Laboratory data

Task: give the experimental result for ZnO (at 589 nm, zincite).
Answer: birefringence 0.016

Task: give the experimental result for ZrSiO4 (I41/amd, zircon, high-type zircon).
Answer: birefringence 0.059

Task: give the experimental result for Be3Al2Si6O18 (beryl, flux-grown synthetic emerald, Cr-doped).
Answer: birefringence 0.003

Q: What birefringence has been measured for Na2Ca4Al10Si26O72(H2O)34 (C2/m, stilbite)?
A: 0.01.

Task: give the experimental result for KH2PO4 (approximate).
Answer: birefringence 0.04

Task: give the experimental result for CuSiO2(OH)2 (at 589 nm, dioptase).
Answer: birefringence 0.052

Q: What birefringence has been measured for ZnO (film, approximate, positive, in the transparency region)?
A: 0.025.

Task: give the experimental result for Na2Al2Si3O10(H2O)2 (at 589 nm, natrolite, gamma minus alpha).
Answer: birefringence 0.012